## Pb (99.7% purity)
Measured results
melting point: 327 °C

## LiEuH3 (incongruent)
Measured results
melting point: 760 °C

## LiBF4
Measured results
melting point: 293 °C

## ScBr3 (vapour pressure above 1 atm)
Measured results
melting point: 960 °C

## NH4HSO4
Measured results
melting point: 145 °C

## Tb
Measured results
melting point: 1370 °C

## AuCd (Pm-3m, B2)
Measured results
melting point: 627 °C

## NaCl
Measured results
melting point: 802 °C

## AlCl3 (above sublimation point, under own vapour pressure)
Measured results
melting point: 192.4 °C

## Pt0.848Ir0.152 (solidus temperature)
Measured results
melting point: 1787 °C

## CaCl2(H2O)6
Measured results
melting point: 29.4 °C

## ZrF4 (monoclinic)
Measured results
melting point: 910 °C